Table 1. Band gap of some solids
Material	E_g (eV)
GaV	0
lutetium vanadate (LuVO4)	3.8
V3Re7	0
potassium vanadium antimonide	0